As measured, Ne (solid, isothermal, 4 K) is found to have a bulk modulus of 1 GPa. As measured, Ni (Fm-3m, fcc) is found to have a bulk modulus of 190 GPa.